## NiI2 (Mott transition from antiferromagnetic insulator to nonmagnetic metal, no structural change)
Experimental results
transition pressure: 19 GPa

## H2O (ice VI, to ice VII, at triple point with liquid, 354.75 K)
Experimental results
transition pressure: 2.21 GPa

## Ho (hP4, to c (cubic close-packed))
Experimental results
transition pressure: 54 GPa

## Gd (P63/mmc, hP2-Mg type, to hR9-Sm type, 298 K)
Experimental results
transition pressure: 1.5 GPa

## Nd (to low-symmetry structure)
Experimental results
transition pressure: 41 GPa

## Lu (9R, to dhcp)
Experimental results
transition pressure: 35 GPa

## Sb (R-3m, A7 rh(2), Sb I, to monoclinic Sb II)
Experimental results
transition pressure: 8 GPa

## Fe (Im-3m, α, to ε-Fe, equilibrium, 298 K)
Experimental results
transition pressure: 11.1 GPa

## Fe0.92O (Fm-3m, powder, NaCl-type cubic (B1), to rhombohedral phase, hydrostatic (neon medium), 300 K)
Experimental results
transition pressure: 16 GPa

## Si (to Si-VI, 300 K)
Experimental results
transition pressure: 38 GPa

## Sr (Fm-3m, fcc (Sr-I), to bcc (Sr-II), 298 K)
Experimental results
transition pressure: 3.5 GPa

## BiFeO3 (R3c, rhombohedrally distorted perovskite R3c, to orthorhombic, 298 K)
Experimental results
transition pressure: 10 GPa